Reported measurements

As measured, La2Co14B (powder, 4.2 K) is found to have a saturation moment per atom of 1.17 μB.
Gd2Fe16CoN2.8 (R-3m, powder, Th2Zn17 type, 300 K) was studied experimentally, and its saturation moment per atom equals 1.467 μB.
Co (film, 4 monolayers on Cu(100), Cu coated) was studied experimentally, and its saturation moment per atom equals 2.3 μB.
As measured, FeH0.7 (ε (hcp)) is found to have a saturation moment per atom of 1.31 μB.